Experimental results

MgSO4 | experimental | cohesive energy 4.668 eV per atom
Os (heat of sublimation to atoms) | experimental | cohesive energy 8.1 eV per atom
Pd | experimental | cohesive energy 4.08 eV per atom
Re (sublimation enthalpy to monatomic gas, 298 K) | experimental | cohesive energy 8.24 eV per atom
Na2S | experimental | cohesive energy 2.94 eV per atom
Cr | experimental | cohesive energy 4.1 eV per atom
Si | experimental | cohesive energy 4.42 eV per atom
Mn (heat of sublimation) | experimental | cohesive energy 2.92 eV per atom
Ti2O3 | experimental | cohesive energy 6.666 eV per atom
Co9S8 | experimental | cohesive energy 4.23 eV per atom
TiC (Fm-3m, NaCl type) | experimental | cohesive energy 7.33 eV per atom
Te (hexagonal) | experimental | cohesive energy 2.19 eV per atom